Values from experiment

- KNCS: formation enthalpy (lab-measured) -48.02 kcal/mol
- SrSO4 (celestite, 298 K): formation enthalpy (lab-measured) -346.6 kcal/mol
- UO3 (ε, 298 K): formation enthalpy (lab-measured) -291.8 kcal/mol
- MnS (298 K): formation enthalpy (lab-measured) -48.7 kcal/mol
- PdO (standard value): formation enthalpy (lab-measured) -25.8 kcal/mol
- SnO (P4/nmm, romarchite): formation enthalpy (lab-measured) -68.3 kcal/mol
- UO2: formation enthalpy (lab-measured) -256 kcal/mol
- K2S2O3: formation enthalpy (lab-measured) -272.3 kcal/mol
- EuCl2 (298 K): formation enthalpy (lab-measured) -197 kcal/mol
- AsI3 (298 K): formation enthalpy (lab-measured) -13.6 kcal/mol
- KCN (291 K): formation enthalpy (lab-measured) -28.3 kcal/mol
- TiAl3 (298 K): formation enthalpy (lab-measured) -35 kcal/mol
- Ba(ClO4)2(N2H4)2: formation enthalpy (lab-measured) -179.99 kcal/mol
- RbH (298 K): formation enthalpy (lab-measured) -11.3 kcal/mol
- Na2TiO3 (298 K): formation enthalpy (lab-measured) -380 kcal/mol
- FeWO4 (298 K): formation enthalpy (lab-measured) -274.1 kcal/mol
- CoO (291 K): formation enthalpy (lab-measured) -57.5 kcal/mol
- AlH3 (298 K): formation enthalpy (lab-measured) -2.75 kcal/mol
- TbO1.715 (rhombohedral, 298 K): formation enthalpy (lab-measured) -223.3 kcal/mol
- CaCl2: formation enthalpy (lab-measured) -183.89 kcal/mol
- KOH(H2O)0.75 (298 K): formation enthalpy (lab-measured) -161.7 kcal/mol
- CaHfO3 (298 K): formation enthalpy (lab-measured) -425.1 kcal/mol
- Hg4Ce (298 K): formation enthalpy (lab-measured) -23.2 kcal/mol
- V2O3 (298 K): formation enthalpy (lab-measured) -290 kcal/mol
- TiS (298 K): formation enthalpy (lab-measured) -63.4 kcal/mol
- Ce(IO3)3 (298 K): formation enthalpy (lab-measured) -332 kcal/mol
- AlOOH (diaspore): formation enthalpy (lab-measured) -238.6 kcal/mol
- BaHAsO4(H2O) (298 K): formation enthalpy (lab-measured) -411.5 kcal/mol
- Na2SeO4 (291 K): formation enthalpy (lab-measured) -254 kcal/mol
- Cd(OH)2 (active form, 298 K): formation enthalpy (lab-measured) -133.26 kcal/mol
- FeS (NiAs type, 298 K): formation enthalpy (lab-measured) -22.72 kcal/mol
- Al(OH)3 (γ, gibbsite, 298 K): formation enthalpy (lab-measured) -308.8 kcal/mol